- Ni3Al (800 K): resistivity (measured) 61 μΩ cm
- Cu (standard copper (IACS)): resistivity (measured) 1.7 μΩ cm
- Ag (pure, annealed, 273 K): resistivity (measured) 1.5 μΩ cm
- Ga (at normal temperature, along a): resistivity (measured) 17 μΩ cm
- Hg (solid, in the basal plane, 200 K): resistivity (measured) 20 μΩ cm
- Ag (solid at melting point, 1233.7 K): resistivity (measured) 8.2 μΩ cm
- Fe (273 K): resistivity (measured) 8.6 μΩ cm
- Ga (alpha, along b, 293 K): resistivity (measured) 54 μΩ cm
- Fe0.513Co0.487 (50 wt% Co): resistivity (measured) 7 μΩ cm
- Ni0.802Fe0.198 (film): resistivity (measured) 24 μΩ cm
- VN0.85 (300 K): resistivity (measured) 81 μΩ cm
- Ru (P63/mmc, hcp, in the basal plane, 1600 K): resistivity (measured) 52 μΩ cm
- Re (P63/mmc, hcp, 295 K): resistivity (measured) 18 μΩ cm
- Zr (P63/mmc, α (hcp), 1135 K): resistivity (measured) 129 μΩ cm
- Ta0.294W0.706 (300 K): resistivity (measured) 14 μΩ cm
- Bi (in the basal plane, 298 K): resistivity (measured) 102 μΩ cm
- Rb (polycrystal, 298 K): resistivity (measured) 13 μΩ cm
- Pd (350 K): resistivity (measured) 13 μΩ cm
- WSi2 (film, approximate, typical thin film): resistivity (measured) 50 μΩ cm
- Os (P63/mmc, hcp, 298 K): resistivity (measured) 8.3 μΩ cm
- Tm (hexagonal, 298 K): resistivity (measured) 68 μΩ cm
- Mo (Im-3m, bcc, 273 K): resistivity (measured) 5.2 μΩ cm
- Zn (293 K): resistivity (measured) 5.4 μΩ cm
- Mg (P63/mmc, A3, 273 K): resistivity (measured) 4 μΩ cm
- Pr (polycrystal, 273.2 K): resistivity (measured) 65 μΩ cm
- La1.8Sr0.2CuO4 (in the basal plane, 100 K): resistivity (measured) 200 μΩ cm
- Al0.1103Cu0.8897 (300 K): resistivity (measured) 9.7 μΩ cm
- Cd (P63/mmc, hcp, along c, 298 K): resistivity (measured) 7.8 μΩ cm
- UN (Fm-3m, NaCl type): resistivity (measured) 176 μΩ cm
- Cu0.766Ni0.234 (solid solution): resistivity (measured) 30 μΩ cm
- Cu0.8045Zn0.1955 (350 K): resistivity (measured) 5.7 μΩ cm
- Na (residual resistivity subtracted, 100 K): resistivity (measured) 1.2 μΩ cm